Cu2O (cuprite, specific gravity) was studied experimentally, and its density equals 6 g/cm³.

As measured, K2Ca4Al2Be4Si24O60(H2O) (milarite, specific gravity of mineral) is found to have a density of 2.5 g/cm³.

Nb2AsC was studied experimentally, and its density equals 8.1 g/cm³.

Ge (amorphous, film, sputtered at 525 K substrate temperature, may contain microvoids) was studied experimentally, and its density equals 5.1 g/cm³.

TlSb4.36As0.64S8 (P21/c, parapierrotite, calculated from cell) was studied experimentally, and its density equals 5 g/cm³.

Ca5H2(AsO4)4(H2O)5 (P21/c, vladimirite, calculated from X-ray cell) was studied experimentally, and its density equals 3.2 g/cm³.

Pb3Bi2S6 (xilingolite, monoclinic, natural mineral, calculated from the cell) was studied experimentally, and its density equals 7.1 g/cm³.

BaGeSe3 (Pnnm, X-ray density) was studied experimentally, and its density equals 4.9 g/cm³.

Na2CO3 (specific gravity 60/60 F, 289 K) was studied experimentally, and its density equals 2.5 g/cm³.

LaGe2 (I41/amd, α-ThSi2 type) was studied experimentally, and its density equals 7.1 g/cm³.

As measured, Si3N4 (approximate) is found to have a density of 3.2 g/cm³.

As measured, SrAl2(CO3)2(OH)4(H2O) (Pnma, strontiodresserite, measured specific gravity) is found to have a density of 2.7 g/cm³.

As measured, AgTaO3 (perovskite type) is found to have a density of 9.2 g/cm³.

Th2S3 (Pnma) was studied experimentally, and its density equals 7.9 g/cm³.

Na2Al2Si3O10(H2O)2 (Fdd2, natrolite) was studied experimentally, and its density equals 2.1 g/cm³.

As measured, Sn (α) is found to have a density of 5.8 g/cm³.

As measured, ZrC (cubic) is found to have a density of 6.6 g/cm³.

ThC was studied experimentally, and its density equals 11 g/cm³.

Al3Si3N5O3 (β, calculated from lattice parameters) was studied experimentally, and its density equals 3.1 g/cm³.

As measured, H6TeO6 (cubic) is found to have a density of 3.2 g/cm³.

MgAl2O4 (Fd-3m, spinel) was studied experimentally, and its density equals 3.6 g/cm³.

BaFI (Eu-doped) was studied experimentally, and its density equals 5.5 g/cm³.

As measured, MnAl2O4 (Fd-3m, powder, spinel, 293 K) is found to have a density of 4.1 g/cm³.

PmBr3 (Cmcm, PuBr3 type) was studied experimentally, and its density equals 5.4 g/cm³.

As measured, Pb5(AsO3)3Cl (finnemanite, given as specific gravity) is found to have a density of 7.3 g/cm³.

As measured, Cs2PtCl6 (cubic) is found to have a density of 4.2 g/cm³.

K2TeCl6 was studied experimentally, and its density equals 2.7 g/cm³.

As2S3 was studied experimentally, and its density equals 3.5 g/cm³.

As measured, SiO2 (powder, cristobalite) is found to have a density of 2.4 g/cm³.

As measured, Mn3Al2Si3O12 (Ia-3d, spessartine garnet, natural mineral, typical average) is found to have a density of 4.2 g/cm³.

As measured, CuSbS2 (orthorhombic) is found to have a density of 5 g/cm³.

As measured, Ni0.7795Fe0.1489Cu0.0468Mo0.0248 is found to have a density of 8.7 g/cm³.